Experimental results

[experimental] Eu(OH)2Cl (1s monoclinic): monoclinic angle β = 111 °
[experimental] LiSr2ScB4O10: monoclinic angle β = 117 °
[experimental] Na2SO4(H2O)10 (mirabilite, 297 K): monoclinic angle β = 108 °
[experimental] Li4SiO4 (α, 150 K): monoclinic angle β = 99 °
[experimental] Pb3Fe2(PO4)4 (monoclinic): monoclinic angle β = 117 °
[experimental] Bi2O3 (α): monoclinic angle β = 113 °
[experimental] NdP3O9(H2O)5: monoclinic angle β = 106 °
[experimental] NaCaBa3Y(CO3)6(H2O)3 (mckelveyite-(Y), monoclinic): monoclinic angle β = 112 °
[experimental] Pb2Ca6MnSi6O18(SO4)2(OH)2(H2O)4 (roeblingite, monoclinic): monoclinic angle β = 107 °
[experimental] Cs6Sn2Te6 (monoclinic, 223 K): monoclinic angle β = 97 °
[experimental] (NH4)2Ca(PO3(OH))2(H2O) (mundrabillaite): monoclinic angle β = 98 °
[experimental] Na3CuSnSe4: monoclinic angle β = 90 °
[experimental] NaTiSi2O6 (pyroxene): monoclinic angle β = 107 °
[experimental] Ca2Mg5Si8O22(OH)2 (tremolite): monoclinic angle β = 105 °
[experimental] Ga2S3 (α, monoclinic): monoclinic angle β = 131 °
[experimental] Mg5(PO4)2(CO3)(OH)2(H2O)4.5 (kovdorskite): monoclinic angle β = 102 °